Experimental results

compound, source, formation enthalpy [kJ/mol]
"MnS (Fm-3m, alabandite, 298.15 K)", measured, -214
MgWO4 (298.15 K), measured, -1520
TiC, measured, -184
Ag2Se (α (naumannite)), measured, -41
"FeS2 (Pa-3, pyrite, 298 K)", measured, -178
TiC (298 K), measured, -184
Ca2Al4Si8O24(H2O)7 (leonhardite), measured, -14200
NaH (298.15 K), measured, -56